formula & method & density [g/cm³] \\
\hline
Pb2Fe2Si2O9 (Pbcn, melanotekite, X-ray density, pure Fe end member) & experiment & 6.3 \\
NaH (298 K) & experiment & 1.36 \\
V3Si (Pm-3n, cubic, beta-W type) & experiment & 5.67 \\
KN(NO2)2 & experiment & 2.201 \\
In (293 K) & experiment & 7.289 \\
B (crystalline, 293 K) & experiment & 2.34 \\
K2S2O6 (P321, K1_1 type) & experiment & 2.277 \\
Ag (compressed, 293 K) & experiment & 10.503 \\
Bi12SiO20 (I23, sellenite) & experiment & 9.194 \\
UBN (orthorhombic, X-ray density from lattice parameters) & experiment & 12.39 \\
TiO (α, monoclinic, theoretical density) & experiment & 4.93 \\
Al2O3 (R-3c, corundum, from specific gravity) & experiment & 4 \\